As (trigonal, in the basal plane, 298 K) by measurement -> resistivity 26 μΩ cm
Cu (film, sputtered, 293 K) by measurement -> resistivity 2.1 μΩ cm
As (brittle metallic allotrope) by measurement -> resistivity 33 μΩ cm
Cd (573 K) by measurement -> resistivity 16 μΩ cm
Ag (conductivity, ideal phonon-limited part, 300 K) by measurement -> resistivity 1.6 μΩ cm
Fe0.23Ni0.77 (composition converted from 78 wt% Ni) by measurement -> resistivity 21 μΩ cm
Ta (film, β, deposited film, may depend on deposition, 293 K) by measurement -> resistivity 150 μΩ cm
Pt (polycrystal, 100 K) by measurement -> resistivity 2.8 μΩ cm
Mo (Im-3m, bcc, 1800 K) by measurement -> resistivity 47 μΩ cm
YBa2Cu3O7 (film, oxygen content 7-δ, c-axis epitaxial film on YSZ-buffered silicon, in the basal plane, 300 K) by measurement -> resistivity 280 μΩ cm
Zr (near 273 K (temperature printed as 237 K)) by measurement -> resistivity 41 μΩ cm
Cu (fcc, 273 K) by measurement -> resistivity 1.7 μΩ cm
Cu (annealed, 195 K) by measurement -> resistivity 1 μΩ cm
Pt0.949Ir0.051 (formula converted from nominal weight percent) by measurement -> resistivity 19 μΩ cm
Al65Cu21.5Ru13.5 (icosahedral quasicrystal, 300 K) by measurement -> resistivity 1850 μΩ cm
Cr3C2 by measurement -> resistivity 84 μΩ cm